Measured properties

- MnPtCl6(H2O)6 (trigonal): density (measured) 2.692 g/cm³
- PrBa2NbO6 (Fm-3m): density (measured) 6.462 g/cm³
- CdF2 (given as specific gravity, 293 K): density (measured) 6.382 g/cm³
- CuSiF6(H2O)4 (monoclinic, 298 K): density (measured) 2.56 g/cm³
- KAlSi3O8 (potassium feldspar, specific gravity of mineral): density (measured) 2.6 g/cm³
- ZnGeP2: density (measured) 4.175 g/cm³
- NbTe2: density (measured) 7.62 g/cm³
- NiFe2O4 (powder, inverse spinel): density (measured) 5.33 g/cm³